Reported measurements

composition, source, standard entropy [J/(mol K)]
"NaAlSiO4 (carnegieite, 298 K)", lab-measured, 119
UPb (298 K), lab-measured, 112
NaCl (298.15 K), lab-measured, 72
NH4VO3 (298 K), lab-measured, 140
Na4V2O7 (298 K), lab-measured, 319
CaCl2 (298.15 K), lab-measured, 114
"ZnO (zincite, 298 K)", lab-measured, 44
BiCl3 (298 K), lab-measured, 184
NaI (298 K), lab-measured, 98
"K2PtCl6 (Fm-3m, 298.15 K)", lab-measured, 334
"In (tetragonal, 298.15 K)", lab-measured, 58
"CaSiO3 (wollastonite, 298.15 K)", lab-measured, 82
CaAl4O7 (298 K), lab-measured, 178
Ag7Tl3S5 (298 K), lab-measured, 614
SeCl4 (298.15 K), lab-measured, 195
"CaO (Fm-3m, lime, 298.15 K)", lab-measured, 38